When NaAlSi3O8 (low albite, triclinic; x2 parallel to b, x1 perpendicular to b and c) is measured, the elastic constant C24 is -3.9 GPa.
When NaAlSi3O8 (low albite, x2 parallel to b, x1 perpendicular to b and c) is measured, the elastic constant C24 is -3.9 GPa.